Measured properties

composition & method & melting point [°C] \\
\hline
HF (solid) & experiment & -83.6 \\
NaOCl(H2O)2.5 & experiment & 57.5 \\
SiS2 (approximate) & experiment & 1090 \\
Mg2Al4Si5O18 (α-cordierite) & experiment & 1470 \\